compound, source, zone-centre LO phonon [cm⁻¹]
"GaN (film, wurtzite, A1)", measured, 734.75
"CdS (A1, extraordinary ray, along c)", measured, 306
"GaAs (ZnS structure, 4 K)", measured, 297
"SiC (wurtzite, A1, along c)", measured, 964